Laboratory data

TaC (ceramic, 400 K) was studied experimentally, and its thermal conductivity equals 32 W/(m K).

Al2O3 (amorphous, film, thin film on silicon, one of two values reported) was studied experimentally, and its thermal conductivity equals 1.8 W/(m K).

As measured, W (commercially pure, 293 K) is found to have a thermal conductivity of 174 W/(m K).

As measured, CeB6 (Pm-3m, CaB6 type) is found to have a thermal conductivity of 23 W/(m K).